composition	diffusion coefficient (measured) [cm²/s]
Cu0.90Zn0.10 (alpha brass, chemical interdiffusion, for Zn, 1023 K)	5.5e-10
Si (approximate, for Mo, 1273 K)	2e-10
Si (for Tl, 1373 K)	8e-14
SiO2 (amorphous, for He, 1273 K)	5.5e-05
Cu2O (self-diffusion, metal-deficient Cu2-yO, for Cu, 1273 K)	1.7e-08
Au0.05Cu0.95 (polycrystal, for Cu, 1133 K)	2.48e-10
Ag0.665Au0.134Pd0.204 (ternary interdiffusion coefficient, direct term, Ag as dependent component, for Pd, 1198 K)	6.86e-10
CdSe (interdiffusion, metal saturated, extrapolated to pure compound, for Hg, 823 K)	1e-11
Mg (for Ce, 858 K)	8.2e-09
Fe0.96Co0.04 (3.91% Co, with 2.2 at% C, for C, 1273 K)	4.7e-07
Ni (Fm-3m, A1, for Nb, 1173 K)	3e-12
Au0.1244Cu0.8756 (polycrystal, for Cu, 1133 K)	4.18e-10
Ag (for Sb, 1000 K)	8.6e-10
Si (implanted tracer, for Si, 1173 K)	3.2e-18
V0.375Zr0.075Ti0.55 (main ternary interdiffusion coefficient, Ti solvent-fixed frame, for Zr, 1073 K)	2.3e-11
La0.6Ca0.4Co0.8Fe0.2O3 (perovskite, tracer, oxygen-nonstoichiometric O3-x, for O, 973 K)	2e-08